Reported measurements

[measured] Ti (Im-3m, polycrystal, β, for Sc, 1213 to 1863 K): diffusion prefactor D0 = 0.004 cm²/s
[measured] Ge (Sb concentration 1e18 cm-3, for Sb): diffusion prefactor D0 = 0.35 cm²/s
[measured] Ag2S (for Ag, 473 to 723 K): diffusion prefactor D0 = 0.00039 cm²/s
[measured] Cu (for Cd, 998 to 1223 K): diffusion prefactor D0 = 0.94 cm²/s
[measured] Fe (α, for N): diffusion prefactor D0 = 0.0066 cm²/s
[measured] Zr0.987Nb0.013 (for Zr, 1173 to 1473 K): diffusion prefactor D0 = 0.0003 cm²/s
[measured] Au (for Au, 953 to 1333 K): diffusion prefactor D0 = 0.265 cm²/s
[measured] PbS (for Cu, 673 to 1173 K): diffusion prefactor D0 = 0.0005 cm²/s